formula, source, electron mobility [cm²/(V s)]
"Ge (approximate, 298 K)", lab-measured, 3800
"Si (doped n-type, majority carriers, 298 K)", lab-measured, 800
"Ba7.82Eu0.11Ga15.54Sn30.53 (I-43m, 1e+19 carriers per cm³, type-VIII clathrate, n-type, Sn flux, Hall, 300 K)", lab-measured, 107
"InP (1.2e+15 carriers per cm³, n-type, Fe-doped, partly compensated, LEC-grown, Hall, 300 K)", lab-measured, 4160
"TiO2 (I41/amd, anatase, n-type, Hall, 300 K)", lab-measured, 30
"SiC (1e+16 carriers per cm³, 6H, n-type, carriers field is donor concentration, in the basal plane)", lab-measured, 400
"NbCoSb (F-43m, polycrystal, 6.2e+21 carriers per cm³, half-Heusler, hot pressed at 1050 C, 94% dense, Hall, 298 K)", lab-measured, 3.5
"Si (1e+17 carriers per cm³, n-type, donor-doped 1e17 cm-3, read from graph, drift, 400 K)", lab-measured, 420
"Mg2Si0.4Sn0.6 (polycrystal, 1.5e+20 carriers per cm³, n-type, Sb-doped x=0.0075, Mg 2.06, 298 K)", lab-measured, 80
"Ag2Te (α, monoclinic)", lab-measured, 10000
"Zn2SnO4 (Fd-3m, film, inverse spinel, approximate typical value, disordered degenerate n-type sputtered films)", lab-measured, 20
"GaN (P63mc, film, 2.6e+17 carriers per cm³, wurtzite, n-type, 3 um epilayer on a-axis sapphire, GaN buffer, Hall, 300 K)", lab-measured, 357
"Ga0.451In0.549As (film, 2.9e+15 carriers per cm³, nominally undoped, n-type, epitaxial on InP, Hall, 77 K)", lab-measured, 27000
"Hg0.8Cd0.2Te (5e+16 carriers per cm³, n-type, as grown, highly compensated, nominal composition, Hall, 77 K)", lab-measured, 6000
"GaN (3e+16 carriers per cm³, n-type, Hall, 300 K)", lab-measured, 900
"Mg2Si0.4Sn0.6 (polycrystal, 1.7e+20 carriers per cm³, n-type, Sb-doped x=0.009, Mg 2.14, 298 K)", lab-measured, 56
"C (Fd-3m, diamond, n-type, Hall, 298 K)", lab-measured, 2200
"ZnO (film, 1.6e+20 carriers per cm³, In-doped, 2 at%, on i-ZnO layer)", lab-measured, 12
"GaAs (n-type, nonuniform Sn-diffused surface layer, 2.4e13 cm-2 sheet carriers, ramped to 900 C, Hall)", lab-measured, 2100
ZnTe (298 K), lab-measured, 340
"MnO2 (3.7e+19 carriers per cm³, β, n-type, pyrolytic from manganese nitrate at 250 °C, Hall)", lab-measured, 2.6
"SiC (P63mc, 3e+18 carriers per cm³, 6H, n-type, sublimation-grown bulk)", lab-measured, 68
"InSb (purest material, drift, 300 K)", lab-measured, 77000
"CdTe (F-43m, zincblende, typical moderately doped material, 300 K)", lab-measured, 1050